Values from experiment

H3PO4 (monoclinic) | experimental | heat of fusion 12.97 kJ/mol
KHF2 | experimental | heat of fusion 6.568 kJ/mol
CdTe | experimental | heat of fusion 50.2 kJ/mol
SrH2 | experimental | heat of fusion 23 kJ/mol
Ni2Si | experimental | heat of fusion 50.21 kJ/mol
Mg (P63/mmc, hcp) | experimental | heat of fusion 9.04 kJ/mol
HCl(H2O)2 (solid) | experimental | heat of fusion 10.5 kJ/mol
MgSO4 | experimental | heat of fusion 14.9 kJ/mol
FeO | experimental | heat of fusion 32.2 kJ/mol
V2O5 (orthorhombic) | experimental | heat of fusion 64.5 kJ/mol
Na2Si2O5 (α) | experimental | heat of fusion 28.04 kJ/mol
I2 | experimental | heat of fusion 15.65 kJ/mol
La (cI) | experimental | heat of fusion 6.197 kJ/mol
CaSiO3 (pseudowollastonite) | experimental | heat of fusion 57.3 kJ/mol
TeO2 | experimental | heat of fusion 29.12 kJ/mol
Nd | experimental | heat of fusion 7.16 kJ/mol
BiBr3 | experimental | heat of fusion 22 kJ/mol
Pd | experimental | heat of fusion 17.6 kJ/mol
InS | experimental | heat of fusion 36 kJ/mol
Hg2I2 | experimental | heat of fusion 31.4 kJ/mol
Sb (grey) | experimental | heat of fusion 18.866 kJ/mol
NaI | experimental | heat of fusion 21.92 kJ/mol
V2O5 | experimental | heat of fusion 64 kJ/mol
SiO2 | experimental | heat of fusion 8.51 kJ/mol
ZnCl2 | experimental | heat of fusion 10.25 kJ/mol
Al | experimental | heat of fusion 11 kJ/mol
Ag2S | experimental | heat of fusion 7.866 kJ/mol
LiH | experimental | heat of fusion 21.34 kJ/mol
Kr (cubic) | experimental | heat of fusion 1.64 kJ/mol
HCl (solid) | experimental | heat of fusion 1.9924 kJ/mol
AsS | experimental | heat of fusion 6.1 kJ/mol
CeAl2 | experimental | heat of fusion 81.6 kJ/mol